SmFe2Al10 (apparent value at this temperature, approximate, for Sm, 298 K) by measurement -> effective paramagnetic moment 1.5 μB
NdNi2Ge2 (for Nd) by measurement -> effective paramagnetic moment 3.69 μB
Ce (dhcp, for Ce) by measurement -> effective paramagnetic moment 2.51 μB
Dy2Co3Si5 (for Dy) by measurement -> effective paramagnetic moment 11.01 μB